Reported measurements

| compound | density [g/cm³], measured |
|---|---|
| KMgCl3 (Pnma, orthorhombic perovskite) | 2.34 |
| CaMnFe4(PO4)4(OH)2(H2O)8 (P2/c, jahnsite-(CaMnFe)) | 2.88 |